Task: give the experimental result for SiO2 (high tridymite (hexagonal), 473 K).
Answer: unit cell a = 5.06 Å, c = 8.25 Å

Task: give the experimental result for Fe3V7O16 (P63mc, nolanite).
Answer: unit cell a = 5.846 Å, c = 9.254 Å